compound	unit cell (experimental)
FeN (γ″, zincblende)	a = 4.33 Å
LiAlSiO4 (R-3, eucryptite)	a = 13.471 Å, c = 8.998 Å
Cr2N (hexagonal close-packed, N superlattice, N-rich end of homogeneity range)	a = 4.805 Å, c = 4.479 Å
Pb0.5Ti5Se8 (monoclinic)	a = 18.78 Å, b = 3.579 Å, c = 9.106 Å
Dy2Ti2O7 (Fd-3m, pyrochlore)	a = 10.106 Å
SnO (tetragonal)	a = 3.804 Å, c = 4.826 Å
Cu2CoSiS4 (tetragonal)	c = 10.336 Å
BAs (zincblende, 298 K)	a = 4.776 Å
Pb0.986La0.014Zn0.1Sb0.2Zr0.336Ti0.364O3 (ceramic, tetragonal perovskite, sintered at 1200 C)	a = 4.035 Å, c = 4.071 Å
DyNi0.6Ge1.4 (P6/mmm, AlB2 type)	a = 4.081 Å, c = 3.991 Å
Ni13P3Sn8 (T4, triclinic Ni13P3Sn8 type)	a = 6.501 Å
FeH2P3O10(H2O) (C2/c setting)	a = 12.076 Å, b = 8.443 Å, c = 9.352 Å
GeSe0.2Te0.8 (cubic, 902 K)	a = 5.994 Å
Pb2Sb2S5 (orthorhombic)	a = 19.8 Å
Sm2SiO4Te (orthorhombic)	a = 6.238 Å, b = 7.131 Å, c = 11.123 Å
Nb2O5 (H, 298 K)	a = 21.153 Å
GaIn2PSe3 (polycrystal, cubic)	a = 5.679 Å
NbS2Cl2 (monoclinic, F2/m setting)	a = 12.6 Å, b = 11.11 Å, c = 6.3 Å
CoTi (bcc, 298 K)	a = 2.994 Å
ThTe (Pm-3m, CsCl type)	a = 3.828 Å
SiO2 (orthorhombic high tridymite, natural, from meteorite, 493 K)	a = 8.74 Å, b = 5.04 Å, c = 8.24 Å
CuGaSe2 (298 K)	a = 5.61 Å
SrHfO3 (orthorhombic perovskite)	a = 5.785 Å, b = 5.786 Å, c = 8.182 Å
Ca4F1.5(OH)0.5Si2O7 (cuspidine)	a = 7.518 Å, b = 10.521 Å, c = 10.906 Å
LaHoPbSi2S8 (trigonal)	a = 8.947 Å, c = 26.454 Å
DyBa2Cu3O7 (ceramic, layered perovskite)	a = 3.89 Å, b = 3.818 Å, c = 11.632 Å
Ba2CrUO6 (hexagonal barium titanate type)	a = 5.83 Å, c = 14.4 Å
Ca2P4O12 (triclinic cyclotetraphosphate)	a = 8.02 Å, b = 10.42 Å, c = 7.2 Å
GaN (film, hexagonal, 1000 nm film on 6H-SiC, tensile in-plane strain)	c = 5.182 Å
MnCr2O4 (Fd-3m, spinel)	a = 8.453 Å
(SnS)1.15TaS2 (orthorhombic misfit layer, SnS sublattice of misfit compound)	b = 5.715 Å
ZnTe (zincblende, 300 K)	a = 6.1 Å